compound, source, refractive index
"Na4AlBeSi4O12Cl (at 589 nm, tugtupite, along c)", lab-measured, 1.502
"AlCl3(H2O)6 (at 589 nm, middle principal value)", lab-measured, 1.56
"ZnGa2O4 (at 300 nm, spinel)", lab-measured, 2.074
"CaZrAl9O15(BO3) (at 589 nm, painite, along c)", lab-measured, 1.787
"RbF (at 10000 nm, cubic)", lab-measured, 1.346
"Gd3Ga5O12 (Ia-3d, at 1064 nm, garnet, Nd-doped laser crystal)", lab-measured, 1.94
"(PNF2)4 (P21/c, monoclinic, middle principal value)", lab-measured, 1.428
"K1.6Li0.3Al10.7O17 (R-3m, film, β''-Al2O3 type, single-crystal film, in the basal plane)", lab-measured, 1.697
"Mg5Al(OH)8Si3AlO10 (at 589 nm, clinochlore, greatest principal value)", lab-measured, 1.58
"ZnS (at 600 nm, hexagonal, along c)", lab-measured, 2.368
"ZnS (at 9.993e+07 nm, microwave, at 3 GHz)", lab-measured, 2.89
"Cu2(OH)AsO4 (P21/c, at 589 nm, olivenite, least principal value)", lab-measured, 1.772
"ZrSiO4 (I41/amd, zircon, typical value, in the basal plane)", lab-measured, 1.923
"C (Fd-3m, at 226 nm, diamond)", lab-measured, 2.71
"Al(OH)3 (at 589 nm, gibbsite (γ), greatest principal value)", lab-measured, 1.589
"KAlSi3O8 (at 480 nm, sanidine, least principal value)", lab-measured, 1.5265
"LiClO4(H2O)3 (at 589 nm, in the basal plane)", lab-measured, 1.483
AlAs (at the band-gap energy), lab-measured, 3.2
"Pt(NH3)2(NO2)Cl (isomer with NH3 trans to NH3, greatest principal value)", lab-measured, 1.79
"Ni3(PO4)2(H2O)8 (at 589 nm, greatest principal value)", lab-measured, 1.68
"GaSb (zincblende, 298 K)", lab-measured, 3.8
"Ca4B4(BO4)(SiO4)3(OH)3(H2O) (at 589 nm, bakerite, middle principal value)", lab-measured, 1.635
"SiO2 (amorphous, film, CVD from SiCl2H2+N2O at 900 C, contains chlorine)", lab-measured, 1.46
"Cs2Cu(SO4)2(H2O)6 (at 656 nm, middle principal value)", lab-measured, 1.5036